composition, source, diffusion prefactor D0 [cm²/s]
"VC (for C, 2433 to 2943 K)", measured, 0.26
"Fe0.859Si0.141 (for Fe, 1173 to 1373 K)", measured, 1.38
"Si (intrinsic diffusion, with Q = 4.05 eV, for As)", measured, 13
"Ag (high-temperature term of two-exponential fit, for Ag, 594 to 1228 K)", measured, 3.3
"SiO2 (amorphous, film, thin gate oxide, for B)", measured, 0.18
"Zr (Im-3m, β (bcc), for Zr)", measured, 8.5e-05
"Cu0.795Sn0.205 (polycrystal, δ, for Cu, 713 to 848 K)", measured, 4.7
"Zr (Im-3m, β (bcc), for C)", measured, 0.245